Reported measurements

| composition | heat of fusion [kJ/mol], lab-measured |
|---|---|
| Tl2Ge2S5 | 53.2 |
| CaF2 | 31.2 |
| AgNO3 | 12.1 |
| CaTiSiO5 | 123.85 |
| LaCl3 | 55.7 |
| As (R-3m, α-As) | 24.443 |
| LiBO2 | 33.8 |
| Pt | 21.7 |
| MoO3 | 52.47 |
| MgSiO3 (enstatite, metastable congruent melting) | 77 |
| LiClO4 | 29.3 |
| AgCl | 12.72 |
| Ne (solid) | 0.3 |
| Ba(OH)2(H2O)8 (congruent melting) | 93.3 |
| Ag2S (cubic) | 7.9 |
| HgI2 | 18.83 |